Experiment gives CsBr (for Cs) a vacancy migration energy of 0.58 eV.
Experiment gives KI (for I) a vacancy migration energy of 1.3 eV.
Experiments find that AgCl (for Ag, 433 to 653 K) has a vacancy migration energy of 0.27 eV.
Experiment gives LiF (for Li, 673 to 973 K) a vacancy migration energy of 0.73 eV.
Experiment gives LiFePO4 (for Li, along c) a vacancy migration energy of 0.6 eV.
Experiments find that NaCl (anion vacancy; diffusion activation energy minus half Schottky energy, for Cl) has a vacancy migration energy of 1.3 eV.
Experiment gives NaF (anion vacancy, for F) a vacancy migration energy of 1.54 eV.
Experiment gives Pt a vacancy migration energy of 1.48 eV.
Experiment gives LiCl (positive ion vacancy, for Li) a vacancy migration energy of 0.41 eV.
Experiments find that CsI (cation migration, for Cs) has a vacancy migration energy of 0.58 eV.
Experiments find that AgCl (migration enthalpy, for Ag) has a vacancy migration energy of 0.275 eV.
Experiment gives PbF2 (Fm-3m, β, fluorite, 1000 ppm Na+ doped, for F) a vacancy migration energy of 0.23 eV.
Experiment gives W (bcc) a vacancy migration energy of 1.5 eV.
Experiment gives KCl (cation vacancy, for K) a vacancy migration energy of 0.68 eV.
Experiment gives GaAs (for As) a vacancy migration energy of 4 eV.
Experiments find that Pt (polycrystal, single vacancies, fast quenching from low temperature) has a vacancy migration energy of 1.48 eV.
Experiments find that CsCl (α, for Cl, 753 to 883 K) has a vacancy migration energy of 0.7 eV.
Experiments find that Ni has a vacancy migration energy of 1.25 eV.
Experiments find that Cu (fcc) has a vacancy migration energy of 0.72 eV.
Experiment gives LiF (bound vacancy, enthalpy, for Li) a vacancy migration energy of 0.66 eV.
Experiment gives C (diamond, neutral vacancy, for C) a vacancy migration energy of 2.4 eV.
Experiment gives BaTi0.995Mg0.005O2.995 (ceramic, from dielectric relaxation, for O, 673 to 773 K) a vacancy migration energy of 1.08 eV.
Experiments find that HfO2 (ceramic, monoclinic, from tracer diffusion, vacancy concentration fixed by acceptor impurities, for O) has a vacancy migration energy of 0.48 eV.
Experiments find that Ni (Fm-3m, fcc) has a vacancy migration energy of 1.27 eV.